Values from experiment

Researchers measured LiNaZrSi6O15 (at 589 nm, zektzerite, natural crystal with some Ti and Hf, middle principal value) and found that its refractive index is 1.584. When TlCl (printed as n_e) is measured, the refractive index is 2.25. Researchers measured Be2SiO4 (at 589.3 nm) and found that its refractive index is 1.66. Researchers measured Ge25Se75 (amorphous, at 10000 nm) and found that its refractive index is 2.355. Researchers measured BaZrSi3O9(H2O)3 (R32, at 589 nm, komkovite, along c) and found that its refractive index is 1.644. Researchers measured K2La(NO3)5(H2O)2 (at 647.6 nm, middle principal value) and found that its refractive index is 1.5387. Researchers measured Ca(VO)Si4O10(H2O)4 (Pnma, at 589 nm, cavansite, sample from Oregon, greatest principal value) and found that its refractive index is 1.551. When ZnSe (long-wavelength limit, n infinity) is measured, the refractive index is 2.429. Researchers measured PbS2O6(H2O)4 (at 656 nm, in the basal plane) and found that its refractive index is 1.6295. Researchers measured CdTe (near the band gap, on its long-wavelength side, 300 K) and found that its refractive index is 2.8. Researchers measured Al(PO4)(H2O)2 (at 589 nm, variscite, single listed value) and found that its refractive index is 1.58. When CaV6O16(H2O)9 (P21/m, at 589 nm, hewettite, greatest principal value) is measured, the refractive index is 2.35. Researchers measured RbNb(BO3)2 (at 589 nm, least principal value) and found that its refractive index is 1.757. When Na2Ca2(Al2Si3O10)3(H2O)8 (at 589 nm, mesolite) is measured, the refractive index is 1.506. When Cr (at 588 nm, polished bulk mirror) is measured, the refractive index is 3.591. When Ba(PO3)2 (amorphous, at 546.1 nm) is measured, the refractive index is 1.5899.